Laboratory data

[experimental] C (amorphous, film): Young's modulus = 70.7 GPa
[experimental] Si (film, undoped polycrystalline film): Young's modulus = 167 GPa
[experimental] Ni (purity above 98%): Young's modulus = 206 GPa
[experimental] C (monolayer, graphene, assuming layer thickness 0.34 nm, in the basal plane): Young's modulus = 1020 GPa
[experimental] Cu (isotropic): Young's modulus = 129.8 GPa
[experimental] Ti2AlC (MAX phase): Young's modulus = 277 GPa
[experimental] BAs (cubic): Young's modulus = 388 GPa
[experimental] Cu (tensile): Young's modulus = 128 GPa
[experimental] Nd: Young's modulus = 37.9 GPa
[experimental] Si (amorphous, film, PECVD from SiH4/H2 with PH3 at 250 C): Young's modulus = 146 GPa
[experimental] Rb (body-centered cubic): Young's modulus = 2.72 GPa
[experimental] Ag (fcc): Young's modulus = 79 GPa
[experimental] Al2O3 (sapphire, 298 K): Young's modulus = 420 GPa
[experimental] Ta (film, α): Young's modulus = 188 GPa
[experimental] Mg (along 53.3 deg from c): Young's modulus = 42.855 GPa
[experimental] Si3N4 (α, whisker): Young's modulus = 358 GPa
[experimental] Fe0.89Mo0.11 (polycrystal, solid solution before ageing): Young's modulus = 194.9 GPa
[experimental] SiO2 (amorphous, continuous filament): Young's modulus = 72.4 GPa
[experimental] AuSn4 (Aea2, bulk specimen): Young's modulus = 71.1 GPa
[experimental] Ti0.615V0.385 (polycrystal, β (bcc), VRH average of measured single-crystal constants): Young's modulus = 90.9 GPa
[experimental] Hg0.8Cd0.2Te ((111) face, Bridgman-grown): Young's modulus = 48.1 GPa
[experimental] Ni (typical approximate value, possibly cold-worked): Young's modulus = 210 GPa
[experimental] SiC (ceramic, sintered, density 3.1 g/cm3): Young's modulus = 414 GPa
[experimental] B4C (ceramic, hot-pressed): Young's modulus = 400 GPa
[experimental] Si3N4 (amorphous, film, LPCVD at 850 °C, annealed at 1150 °C): Young's modulus = 320 GPa
[experimental] Cu3AsSe4 (298 K): Young's modulus = 70 GPa
[experimental] SiC (polycrystal, CVD, 99.9995% purity): Young's modulus = 434 GPa
[experimental] Cu (573 K): Young's modulus = 99 GPa
[experimental] Mg3Si2O5(OH)4 (chrysotile, natural asbestos fibre): Young's modulus = 162 GPa
[experimental] MgO (derived from single-crystal elastic compliances, along [111]): Young's modulus = 350.1 GPa
[experimental] Si (whisker, along fibre axis): Young's modulus = 179 GPa
[experimental] Ni (commercial Nickel 200, 298 K): Young's modulus = 204 GPa